Laboratory data

| compound | unit cell, experimental |
|---|---|
| Mo6Se5Cl3 | a = 9.64 Å, c = 11.05 Å |
| Na0.32WO3 (Pm-3m, perovskite) | a = 3.81 Å |
| Bi2Sr2CaCu2O8 (orthorhombic, unspecified oxygen excess) | b = 5.413 Å |
| Na2HPO4 (nahpoite) | a = 5.47 Å, b = 6.84 Å, c = 5.45 Å |
| LaAl4 (I4/mmm, BaAl4 type) | a = 4.43 Å |
| ThNH (fcc, approximate composition, in mixture with amorphous Th2N2(NH)) | a = 5.6 Å |
| GaN (P63mc, film, wurtzite, homoepitaxial layer, low free-electron concentration) | a = 3.188 Å, c = 5.185 Å |
| Ca0.67Al2Si10O0.7N15.3 (trigonal) | a = 7.838 Å, c = 5.703 Å |
| Na4P2O7 | a = 9.367 Å, b = 5.39 Å, c = 13.48 Å |
| Mg2SiO4 (olivine) | a = 4.756 Å, b = 10.207 Å, c = 5.98 Å |
| LiBaF3 (Pm-3m, powder, inverse cubic perovskite) | a = 3.996 Å |
| DyC82 (film, simple cubic, isomer I, endohedral fullerene Dy@C82) | a = 15.78 Å |
| Ca9(PO4)6(H2O)2 (P63/m, apatite) | a = 9.25 Å, c = 6.88 Å |
| YB6 (Pm-3m, CaB6 type) | a = 4.103 Å |
| Pb11.1Tl0.9As17.6Ag2.3S40 (rathite I) | a = 25.16 Å, b = 7.94 Å, c = 8.47 Å |
| In(PO3)3 (monoclinic, cell with b = 653.8 pm) | a = 13.55 Å |